formula	static permittivity (measured)
AgNb0.52Ta0.48O3 (ceramic, microwave frequency)	415
Mg2Al4Si5O18 (ceramic, cordierite, at 1 MHz)	5.35
Ba0.85Ca0.15Sn0.15Ti0.85O3 (ceramic)	3000
Pb0.4Ca0.6Fe0.475Nb0.475Sn0.05O3 (ceramic, at microwave frequency)	81
NaI (low temperature)	6.62
Ba2NaNb5O15 (orthorhombic, X-cut thickness-shear transducer plate, along a)	222
Zn1.1Ti0.067Zr0.033Fe1.8O4 (α)	43
Na0.395K0.07Bi0.465Ba0.07TiO3 (ceramic)	650
BN (ceramic, at 300 GHz, partly sample-dependent)	4.58
CaO (ceramic, at 1 MHz)	11.8
CaCO3 (R-3c, calcite, electromagnetic well-logging value)	7.5
Pb(TaO3)2 (ceramic, orthorhombic, small-signal, approximate, 298 K)	1200